{"formula": "Ga (standard enthalpy of atomization)", "source": "measured", "cohesive energy [kJ/mol]": 272}
{"formula": "CaCO3 (standard enthalpy of atomisation)", "source": "measured", "cohesive energy [kJ/mol]": 2850}
{"formula": "Cd (heat of atomization at 298 K, 298 K)", "source": "measured", "cohesive energy [kJ/mol]": 113}
{"formula": "As (atomisation enthalpy)", "source": "measured", "cohesive energy [kJ/mol]": 303}
{"formula": "Lu (standard enthalpy of atomization)", "source": "measured", "cohesive energy [kJ/mol]": 428}
{"formula": "Al (standard enthalpy of atomisation at 298 K, 298 K)", "source": "measured", "cohesive energy [kJ/mol]": 326.4}
{"formula": "V (heat of sublimation at 25 C, 298 K)", "source": "measured", "cohesive energy [kJ/mol]": 510.2}
{"formula": "Cs", "source": "measured", "cohesive energy [kJ/mol]": 80}
{"formula": "Nd (enthalpy of atomisation at 298 K, 298.15 K)", "source": "measured", "cohesive energy [kJ/mol]": 327.6}
{"formula": "La (atomization enthalpy at 25 C, 298 K)", "source": "measured", "cohesive energy [kJ/mol]": 431}
{"formula": "As (standard atomisation enthalpy)", "source": "measured", "cohesive energy [kJ/mol]": 290}
{"formula": "Sc (atomisation enthalpy at 298.15 K, 298.15 K)", "source": "measured", "cohesive energy [kJ/mol]": 378}
{"formula": "Sc (standard enthalpy of atomization at 298 K, 298 K)", "source": "measured", "cohesive energy [kJ/mol]": 377.8}
{"formula": "B (0 K)", "source": "measured", "cohesive energy [kJ/mol]": 556}
{"formula": "V (standard enthalpy of atomization at 25 C, most stable form, 298 K)", "source": "measured", "cohesive energy [kJ/mol]": 502}
{"formula": "Nb", "source": "measured", "cohesive energy [kJ/mol]": 720}
{"formula": "Mn (enthalpy of atomisation at 298 K, 298 K)", "source": "measured", "cohesive energy [kJ/mol]": 279.1}
{"formula": "Ho (enthalpy of formation of monatomic gas)", "source": "measured", "cohesive energy [kJ/mol]": 301}
{"formula": "Sc (enthalpy of atomisation at 298 K, 298 K)", "source": "measured", "cohesive energy [kJ/mol]": 389}
{"formula": "B (standard enthalpy of atomisation, 298 K)", "source": "measured", "cohesive energy [kJ/mol]": 590}
{"formula": "Y (sublimation enthalpy to monatomic gas at 298 K, 298 K)", "source": "measured", "cohesive energy [kJ/mol]": 423}
{"formula": "Ag (Fm-3m, fcc, enthalpy of formation of the gas at 298.15 K, 298.15 K)", "source": "measured", "cohesive energy [kJ/mol]": 284.55}
{"formula": "Sb (sublimation enthalpy to atoms)", "source": "measured", "cohesive energy [kJ/mol]": 264.4}
{"formula": "Mg (P63/mmc, hcp, atomisation enthalpy at 298 K, 298 K)", "source": "measured", "cohesive energy [kJ/mol]": 149}